Experimental results

| composition | density [g/cm³], measured |
|---|---|
| Ba3MgTa2O9 (ceramic, hexagonal perovskite) | 7.6 |
| Pb5Sb8S17 (plagionite, specific gravity of mineral) | 5.6 |
| Y (given as specific gravity) | 4.5 |
| CaAl4O7 (C2/c, grossite) | 2.9 |
| Be2SiO4 (phenakite, greenish-blue coloured gem stone) | 3 |
| GdFeO3 (Pnma, orthorhombic perovskite) | 7.5 |
| Cr1.7P (hexagonal) | 6.1 |
| Tl2S5 | 5.2 |
| MnCr2O4 (cubic, 293 K) | 5 |
| Cs2ZnGe3S8 (monoclinic, calculated from X-ray cell) | 3.5 |
| Ce (Im-3m, δ, bcc, phase stable above 730 C) | 6.7 |
| TaBr5 (orthorhombic) | 5 |